{"formula": "HfC (Fm-3m, rock salt)", "source": "experimental", "shear modulus [GPa]": 179}
{"formula": "B4C (ceramic)", "source": "experimental", "shear modulus [GPa]": 199}
{"formula": "Sn (298 K)", "source": "experimental", "shear modulus [GPa]": 17}
{"formula": "Be (P63/mmc, hcp)", "source": "experimental", "shear modulus [GPa]": 136}
{"formula": "Dy (0 K)", "source": "experimental", "shear modulus [GPa]": 27}
{"formula": "ZnS (P63mc, wurtzite, isotropic average, 298 K)", "source": "experimental", "shear modulus [GPa]": 33}
{"formula": "ZrC", "source": "experimental", "shear modulus [GPa]": 170}
{"formula": "SiC (β, unrelaxed, resolved on {111}<110> slip system)", "source": "experimental", "shear modulus [GPa]": 168}
{"formula": "Au (shear on (111) plane, along [11-2])", "source": "experimental", "shear modulus [GPa]": 19}
{"formula": "SiO2 (amorphous, 298 K)", "source": "experimental", "shear modulus [GPa]": 31}
{"formula": "Al (fcc, low-temperature limit)", "source": "experimental", "shear modulus [GPa]": 29}
{"formula": "Lu (P63/mmc, hcp, 300 K)", "source": "experimental", "shear modulus [GPa]": 27}
{"formula": "Ti4AlN3", "source": "experimental", "shear modulus [GPa]": 127}
{"formula": "Ti0.75Zr0.25NiSn (polycrystal, half-Heusler, isotropic polycrystal, printed as c44)", "source": "experimental", "shear modulus [GPa]": 70}
{"formula": "Bi (static)", "source": "experimental", "shear modulus [GPa]": 12}
{"formula": "KCl", "source": "experimental", "shear modulus [GPa]": 8.5}
{"formula": "Cu (polycrystal, cold-drawn pure copper)", "source": "experimental", "shear modulus [GPa]": 48}
{"formula": "Ni (commercially pure nickel (Ni 200), 773 K)", "source": "experimental", "shear modulus [GPa]": 69}
{"formula": "SiC (polycrystal, 298 K)", "source": "experimental", "shear modulus [GPa]": 170}
{"formula": "Fe", "source": "experimental", "shear modulus [GPa]": 78}
{"formula": "BaSO4 (barite)", "source": "experimental", "shear modulus [GPa]": 22}
{"formula": "Ag (fcc)", "source": "experimental", "shear modulus [GPa]": 29}
{"formula": "CoO (Fm-3m, rock salt, Hill average from single-crystal constants, 295 K)", "source": "experimental", "shear modulus [GPa]": 70}
{"formula": "Si (derived from stiffness constants, along [110])", "source": "experimental", "shear modulus [GPa]": 62}